When Ca2Mg14Al4(CO3)(OH)42(H2O)30 (at 589 nm, wermlandite, in the basal plane) is measured, the refractive index is 1.493. When CaF2 (at 4000 nm, Irtran 3, 298 K) is measured, the refractive index is 1.41.